MgSe's band gap is approximately 4.05 eV.

Take the band gap of MgBr2 to be 8.2 eV.

Cu2MgSn3S8 is a semiconductor whose band gap is about 1.65 eV.

The valence and conduction bands of MgF2 are separated by 12.2 eV.